Values from experiment

composition, source, linear thermal expansion coefficient [10⁻⁶/K]
BaTiO3, experimental, 13
"Nb0.99Zr0.01 (well-annealed alloy, provisional values, 293 K)", experimental, 7
Ti (293 K), experimental, 8.6
"Al2O3 (polycrystal, approximate)", experimental, 6.8
"NH4H2AsO4 (tetragonal, paraelectric, along c, 293 K)", experimental, 1
Ti, experimental, 9.5
"AlPO4 (berlinite, linear term of quadratic expansion, along c)", experimental, 9.7
"Al2O3 (along c, 273 to 2000 K)", experimental, 9.18
"Zr0.852Y0.148O1.926 (8 mol% Y2O3, 473 to 1273 K)", experimental, 10.8
Be (273 to 373 K), experimental, 12.2
"SrF2 (Fm-3m, fluorite)", experimental, 18.1
Hf (100 K), experimental, 4.8
La2Hf2O7, experimental, 8.76
"TiB2 (ceramic, mean up to the stated temperature)", experimental, 7.6
"Pu (γ, 473 to 583 K)", experimental, 37
"Si3N4 (P31c, α, along a, 273 to 773 K)", experimental, 2.72
Ir (1924 K), experimental, 10.8
"Be (polycrystal, vacuum hot-pressed, grade O-30)", experimental, 11.4
"Ca6Th4(SiO4)6O2 (along a, 1173 K)", experimental, 12.2
LiBr (223 K), experimental, 46
Be13Zr (1600 K), experimental, 22.1
"NH4H2AsO4 (along a, 293 K)", experimental, 28
"SbSI (in the basal plane, 300 K)", experimental, 42
NbB2 (P6/mmm), experimental, 8
"Si (Fd-3m, diamond, 295.65 K)", experimental, 2.581
Pt0.85Ir0.15 (composition given as 15% Ir), experimental, 8.1
Cr3C2 (orthorhombic), experimental, 10.4
TiNi (near-equiatomic shape-memory alloy), experimental, 10
"Ce0.9Fe4Sb12 (Im-3, skutterudite, 100 to 300 K)", experimental, 12.7
"Sn (white, 298 K)", experimental, 22
"UO2 (particle size 0-5 um, on heating, 673 to 1073 K)", experimental, 10.8
"Sb2O3 (senarmontite, 313 K)", experimental, 19.63